Experimental results

By experiment, one obtains for InAs (zincblende) a melting point of 1215 K.
By experiment, one obtains for Po a melting point of 527.15 K.
By experiment, one obtains for CaWO4 a melting point of 1923 K.
By experiment, one obtains for Mo (Im-3m, bcc) a melting point of 2896 K.
By experiment, one obtains for O2 (solid) a melting point of 54.39 K.
Measurements on ZnCl2 (CdCl2 type) yield a melting point of 591 K.
Measurements on Sb2S3 (orthorhombic) yield a melting point of 823.15 K.
By experiment, one obtains for Pt (triple point) a melting point of 2045 K.
Measurements on CdSiP2 yield a melting point of 1393 K.
Measurements on Al2O3 (ceramic) yield a melting point of 2340 K.
Measurements on RbF (cubic) yield a melting point of 1071 K.
Measurements on TiCl4 (triple point) yield a melting point of 250 K.
By experiment, one obtains for MoC a melting point of 2866 K.
Measurements on Nb (bcc) yield a melting point of 2750 K.
By experiment, one obtains for U0.8Pu0.2O2 (solidus) a melting point of 3023 K.
By experiment, one obtains for W2C (hexagonal) a melting point of 3005 K.
By experiment, one obtains for CuBr a melting point of 777.15 K.
Measurements on Re yield a melting point of 3430 K.
By experiment, one obtains for KAlSi3O8 (metastable congruent melting) a melting point of 1473 K.
Measurements on Th (approximate) yield a melting point of 2022 K.
Measurements on AlN (P63mc, wurtzite) yield a melting point of 3025 K.
By experiment, one obtains for Ni (polycrystal, 99.99% pure, annealed) a melting point of 1728 K.
Measurements on Fe3P (I-4, Fe3P type) yield a melting point of 1439 K.
By experiment, one obtains for FeTiO3 (ilmenite) a melting point of 1683 K.
Measurements on InP (zincblende) yield a melting point of 1335 K.
Measurements on GaCl3 (GaCl3 type) yield a melting point of 351 K.
Measurements on H2S (I) yield a melting point of 187.63 K.
By experiment, one obtains for InP a melting point of 1343 K.
Measurements on N2 (solid) yield a melting point of 63.2 K.
Measurements on Lu3Al5O12 (Ia-3d, garnet) yield a melting point of 2327 K.
By experiment, one obtains for Ag2SeO3 a melting point of 810 K.
By experiment, one obtains for FeCl3 (FeCl3 type) a melting point of 573 K.